As measured, FeSe0.5Te0.5 (P4/nmm, tetragonal PbO type, approximate, maximum of Te-doped series) is found to have a superconducting temperature of 15 K.
ThN was studied experimentally, and its superconducting temperature equals 3.2 K.